Reported measurements

In the laboratory, Al2O3 (ceramic, purity above 99.9%) shows a density of 3.98 g/cm³.
According to lab measurements, Be(OH)2 (298 K) has a density of 1.85 g/cm³.
In the laboratory, LaC2 (I4/mmm, α, CaC2 type) shows a density of 5.35 g/cm³.
In the laboratory, Be2SiO4 (R-3, phenakite, natural, approximate) shows a density of 3 g/cm³.
According to lab measurements, P (orthorhombic) has a density of 2.7 g/cm³.
In the laboratory, NaHSi2O4(OH)2(H2O)2 (Pmna, kanemite) shows a density of 1.933 g/cm³.
In the laboratory, Yb (form stable up to 789 C) shows a density of 6.977 g/cm³.
In the laboratory, NH4Fe(CrO4)2 (P21, α) shows a density of 2.98 g/cm³.
According to lab measurements, U3O8 (orthorhombic, 298 K) has a density of 8.38 g/cm³.
According to lab measurements, ZrNI (Pmmn, powder, FeOCl type, X-ray density) has a density of 5.31 g/cm³.
According to lab measurements, Ce2(SO4)3(H2O)8 has a density of 2.89 g/cm³.
In the laboratory, Cu3AsS4 (Pmn21, enargite, specific gravity of mineral) shows a density of 4.45 g/cm³.
In the laboratory, Pb5.4Sb3.6S11 (falkmanite) shows a density of 6.25 g/cm³.
According to lab measurements, H2O (ice, approximate value) has a density of 0.92 g/cm³.
According to lab measurements, Mg2.11Al0.31Fe0.53Ti0.05Sb0.01BO5 (Pbam, ludwigite, X-ray density) has a density of 3.58 g/cm³.
In the laboratory, MgCO3(H2O)3 (nesquehonite, printed as specific gravity) shows a density of 1.85 g/cm³.